Laboratory data

[measured] Ni (0.08 at.% Al, for Al, 1073 to 1193 K): activation energy of diffusion = 59.5 kcal/mol
[measured] Nb0.26U0.74 (interdiffusion, for Nb-U, 1165 to 1398 K): activation energy of diffusion = 60.4 kcal/mol